Reported measurements

Experiments find that K0.5Na0.5Ta0.37Nb0.63O3 (poled at 1500 V/mm, 298 K) has a piezoelectric coefficient d33 of 42 pC/N.

Experiments find that ZnO (P63mc, wurtzite, effective coefficient, bulk sample bonded to substrate, along c) has a piezoelectric coefficient d33 of 9.93 pC/N.

Experiments find that BaTiO3 (ceramic, tetragonal, 298 K) has a piezoelectric coefficient d33 of 190 pC/N.

Experiment gives (Bi0.5Na0.5TiO3)0.85(Bi0.5K0.5TiO3)0.12(BaTiO3)0.03 a piezoelectric coefficient d33 of 149 pC/N.